## AgLiSO4 (high-temperature, bcc anion lattice, 818 K)
Measured results
unit cell: a = 5.76 Å

## Fe2B(PO4)3 (hexagonal)
Measured results
unit cell: a = 8.035 Å

## AgPbSb3S6 (andorite VI (senandorite), orthorhombic)
Measured results
unit cell: b = 19.155 Å

## Ca6(Si6O17)(OH)2 (xonotlite)
Measured results
unit cell: a = 17.03 Å, c = 7.01 Å

## NaNdCa3(PO4)3F (P-3, carlgieseckeite-(Nd), belovite type)
Measured results
unit cell: a = 9.455 Å, c = 6.982 Å

## Ba(ClO3)2(H2O)
Measured results
unit cell: a = 9.35 Å, b = 7.8 Å, c = 8.86 Å

## La (hex)
Measured results
unit cell: a = 3.75 Å

## PtBiTe (Pa-3, maslovite, pyrite type)
Measured results
unit cell: a = 6.687 Å

## PuC (Fm-3m, NaCl type)
Measured results
unit cell: a = 4.97 Å

## SmS (Fm-3m, powder, NaCl type, 301 K)
Measured results
unit cell: a = 5.962 Å

## Co (P63/mmc, α, hcp)
Measured results
unit cell: a = 2.512 Å, c = 4.08 Å

## Fe0.9776W0.0224 (bcc, solid solution)
Measured results
unit cell: a = 2.874 Å

## Sc2Zr5O13 (R-3)
Measured results
unit cell: a = 9.532 Å, c = 17.442 Å

## Ti4Ni2O (Fd-3m, E9_3)
Measured results
unit cell: a = 11.3 Å

## K2Sn4Se8 (monoclinic)
Measured results
unit cell: a = 6.436 Å, b = 18.934 Å, c = 7.417 Å

## K2MnF6 (P63mc, hexagonal)
Measured results
unit cell: c = 9.35 Å